Values from experiment

| compound | density [g/cm³], measured |
|---|---|
| K2Cd(SO4)2(H2O)2 | 2.92 |
| FeS2 (Pa-3, pyrite, from specific gravity, natural gem material) | 4.9 |
| Al4C3 (theoretical density) | 2.99 |
| ZnIn2Te4 (I-4) | 5.8 |
| Pb37As50S112 (P21, rathite-II, X-ray density) | 5.32 |
| MgHPO4(H2O)3 (288 K) | 2.123 |
| CsCdInTe3 (C2/c, monoclinic) | 5.195 |
| LiNH2 (298 K) | 1.18 |
| Pb (Fm-3m, fcc, 298 K) | 11.3 |
| Ce (Fm-3m, fcc, 293 K) | 6.78 |
| Tl2SnS3 (monoclinic) | 6.27 |
| IBr (orthorhombic, 298 K) | 4.3 |
| Mg2Al4Si5O18 | 2.51 |
| VOCl (orthorhombic) | 3.45 |
| BaMn2FeOSi2O7(OH) (C2/m, ericssonite, measured, intergrown with orthoericssonite) | 4.21 |
| Na2Mg(SO4)2(H2O)4 (bloedite) | 2.25 |
| GeV4Se8 (cubic, calculated from X-ray cell) | 5.787 |
| Be (nominal density) | 1.85 |
| Cs2PoCl6 (face-centered cubic) | 3.82 |
| Na3KAl4Si4O16 (nepheline, 298 K) | 2.571 |
| Ag (Fm-3m, fcc, native mineral) | 10.5 |
| SiO2 (amorphous, film, thermal oxide, high-pressure wet oxidation) | 2.32 |
| Pt0.9Ir0.1 (nominal 10% Ir by weight) | 21.54 |
| Ca3Al2(SiO4)3 (Ia-3d, garnet) | 3.53 |